{"formula": "NiO (ceramic, corrected to zero porosity, 373 K)", "source": "lab-measured", "thermal conductivity [W/(m K)]": 12.39}
{"formula": "KAlSi3O8 (adularia, bulk average, natural mineral, from water-saturated powder)", "source": "lab-measured", "thermal conductivity [W/(m K)]": 2.05}
{"formula": "Zn (polycrystal, pure, soft, cast, 296 K)", "source": "lab-measured", "thermal conductivity [W/(m K)]": 113}
{"formula": "Gd (P63/mmc, hcp, 298 K)", "source": "lab-measured", "thermal conductivity [W/(m K)]": 10.5}